{"formula": "Ir (Fm-3m, fcc, 293 K)", "source": "measured", "heat capacity [J/(mol K)]": 25.7}
{"formula": "Cr (mean over range, 295 to 324 K)", "source": "measured", "heat capacity [J/(mol K)]": 21.76}
{"formula": "Gd (298.15 K)", "source": "measured", "heat capacity [J/(mol K)]": 36.48}
{"formula": "Sm (298.15 K)", "source": "measured", "heat capacity [J/(mol K)]": 29.08}
{"formula": "Na2CO3(H2O)7 (rhombic pseudohexagonal, 298 K)", "source": "measured", "heat capacity [J/(mol K)]": 432.5}
{"formula": "Ni (commercial purity, 99.4% Ni, wrought, 298 K)", "source": "measured", "heat capacity [J/(mol K)]": 26.8}
{"formula": "Mg2Al4Si5O18 (ceramic, cordierite, high-density grade, zero open porosity)", "source": "measured", "heat capacity [J/(mol K)]": 415}
{"formula": "SnI4 (298 K)", "source": "measured", "heat capacity [J/(mol K)]": 132}
{"formula": "KBF4 (298 K)", "source": "measured", "heat capacity [J/(mol K)]": 115}
{"formula": "CuCl2 (α, 298 K)", "source": "measured", "heat capacity [J/(mol K)]": 71.9}
{"formula": "InSb (zincblende, 298 K)", "source": "measured", "heat capacity [J/(mol K)]": 48.8}
{"formula": "InAs (cubic, 273 K)", "source": "measured", "heat capacity [J/(mol K)]": 48}
{"formula": "Cu (half-hard temper)", "source": "measured", "heat capacity [J/(mol K)]": 24.5}
{"formula": "Zr (298 K)", "source": "measured", "heat capacity [J/(mol K)]": 25.19}
{"formula": "Ni", "source": "measured", "heat capacity [J/(mol K)]": 26}
{"formula": "Na (298 K)", "source": "measured", "heat capacity [J/(mol K)]": 28.3}
{"formula": "Ru (298 K)", "source": "measured", "heat capacity [J/(mol K)]": 24.3}
{"formula": "PbI2 (P-3m1, CdI2 type)", "source": "measured", "heat capacity [J/(mol K)]": 81.24}
{"formula": "USi2 (ceramic, sintered, 273 K)", "source": "measured", "heat capacity [J/(mol K)]": 78.9}
{"formula": "Si (300 K)", "source": "measured", "heat capacity [J/(mol K)]": 19.9}
{"formula": "Mg", "source": "measured", "heat capacity [J/(mol K)]": 24.9}
{"formula": "K2Cr2O7 (298 K)", "source": "measured", "heat capacity [J/(mol K)]": 230}
{"formula": "HgS (black, 298 K)", "source": "measured", "heat capacity [J/(mol K)]": 49.9}
{"formula": "Ca(OH)2 (298 K)", "source": "measured", "heat capacity [J/(mol K)]": 84.52}
{"formula": "Bi (mean over the temperature range, 194 to 373 K)", "source": "measured", "heat capacity [J/(mol K)]": 25.4}
{"formula": "Nb", "source": "measured", "heat capacity [J/(mol K)]": 23.2}
{"formula": "Ag3Sb (mean over 17-100 C, 290 to 373 K)", "source": "measured", "heat capacity [J/(mol K)]": 103}
{"formula": "CdS (298.15 K)", "source": "measured", "heat capacity [J/(mol K)]": 48.68}
{"formula": "Cu (commercial purity, 293 K)", "source": "measured", "heat capacity [J/(mol K)]": 24.5}
{"formula": "V", "source": "measured", "heat capacity [J/(mol K)]": 24.53}
{"formula": "Tm (mean over 0-100 C, 273 to 373 K)", "source": "measured", "heat capacity [J/(mol K)]": 27}
{"formula": "Ba (298 K)", "source": "measured", "heat capacity [J/(mol K)]": 28.1}